Experimental results

formula	melting point (lab-measured) [K]
GaSb (F-43m, zincblende)	973
TiC (from Ti-C phase diagram at 50 at.% C)	3290
Cr23C6 (cubic, approximate)	1790
TlSe (I4/mcm, tetragonal)	607
GaAs	1520
NaF	1250
NH4NO3 (Pm-3m, I)	442
Xe (fcc, triple point, 81.66 kPa)	161